Measured properties

By experiment, one obtains for LiNbO3 (at 633 nm, trigonal 3m, r22, clamped) a Pockels coefficient of 3.4 pm/V.
By experiment, one obtains for CdS (at 3390 nm, hexagonal (6mm), r51) a Pockels coefficient of 2 pm/V.
By experiment, one obtains for ZnTe (at 589 nm, r41, unclamped) a Pockels coefficient of 4.51 pm/V.
By experiment, one obtains for LiNbO3 (at 633 nm, r13, clamped, at 100 MHz) a Pockels coefficient of 8.6 pm/V.
By experiment, one obtains for BaTiO3 (at 546 nm, r42, recalculated with birefringence 0.056, 298 K) a Pockels coefficient of 1280 pm/V.
By experiment, one obtains for GaAs (r41) a Pockels coefficient of -1.5 pm/V.
Measurements on ZnSe (at 633 nm, r41, high frequency, clamped) yield a Pockels coefficient of 2 pm/V.
Measurements on NaNH4SO4(H2O)2 (at 632.8 nm, lecontite, phase I, r41, 296 K) yield a Pockels coefficient of 0.37 pm/V.
Measurements on Sn2P2S6 (at 633 nm, monoclinic, r221, clamped, 298 K) yield a Pockels coefficient of 11 pm/V.
Measurements on CdS (wurtzite, r13, unclamped, 546-633 nm) yield a Pockels coefficient of 1.1 pm/V.
Measurements on LiTaO3 (at 3390 nm, r51, clamped) yield a Pockels coefficient of 15 pm/V.
By experiment, one obtains for K3Li2Nb5O15 (at 633 nm, tetragonal, r33, unclamped) a Pockels coefficient of 78 pm/V.